| compound | heat capacity [J/(mol K)], experimental |
|---|---|
| Ce (mean over the range, 273 to 373 K) | 26 |
| Li3N (P6/mmm, C32, 298 K) | 78 |
| P (red, 298 K) | 21 |
| LiNbO3 (300 K) | 96 |
| Sn (technically pure, 298 K) | 27 |
| Tm (P63/mmc, hcp, 298 K) | 27 |
| HgTe (F-43m, sphalerite, 300 K) | 54 |
| C (graphite, mean over 0 to 100 C, 273 to 373 K) | 10 |
| SiO2 (amorphous, vitreous) | 43 |
| W (298 K) | 25 |
| Hf (P63/mmc, hcp, 298 K) | 26 |
| Al (Fm-3m, fcc, 99.97% purity, 298 K) | 26 |
| Sb (from tabulated Cp(T) polynomial fit, 298 K) | 25 |
| Zn (293 K) | 26 |
| SiO2 (amorphous, standard conditions) | 44 |
| ZrS2 (298 K) | 69 |